Cu5Si (cubic) was studied experimentally, and its unit cell equals a = 6.211 Å.
CuBr (zincblende) was studied experimentally, and its unit cell equals a = 5.691 Å.
As measured, Cu3VS4 (P-43m, sulvanite) is found to have a unit cell of a = 5.391 Å.
As measured, Cs2AgBi(NO2)6 (J2_1 or related) is found to have a unit cell of a = 11.19 Å.
As measured, HgS (cF8) is found to have a unit cell of a = 5.85 Å.
As measured, VOBr (FeOCl type, 300 K) is found to have a unit cell of a = 3.778 Å, b = 8.411 Å, c = 3.405 Å.
As measured, Nb5Si3 (I4/mcm, α, Cr5B3 type (D8l)) is found to have a unit cell of a = 6.569 Å, c = 11.88 Å.
As measured, Co(OH)2 (P-3m1, CdI2 type (C6)) is found to have a unit cell of a = 3.2 Å, c = 4.66 Å.
NpBe13 (Fm-3c, NaZn13 type) was studied experimentally, and its unit cell equals a = 10.233 Å.
As measured, PbBi2S4 (galenobismutite) is found to have a unit cell of a = 11.669 Å, b = 14.533 Å, c = 4.09 Å.
Co(NH3)6(BF4)2 (K2PtCl6 type) was studied experimentally, and its unit cell equals a = 11.3 Å.
As measured, Mg5(CO3)4(OH)2(H2O)4 (hydromagnesite) is found to have a unit cell of b = 8.98 Å, c = 8.42 Å.
(NH4)2TeS3(H2O)2 (orthorhombic) was studied experimentally, and its unit cell equals a = 8.21 Å, b = 13.5 Å, c = 6.48 Å.
CsZnTmTe3 (orthorhombic, 153 K) was studied experimentally, and its unit cell equals a = 4.347 Å, b = 16.712 Å, c = 11.516 Å.
GeSn0.5Pb1.5Se4 (cubic) was studied experimentally, and its unit cell equals a = 14.58 Å.
As measured, FeSi2 (β-FeSi2 type, orthorhombic, 300 K) is found to have a unit cell of a = 9.879 Å, b = 7.799 Å, c = 7.839 Å.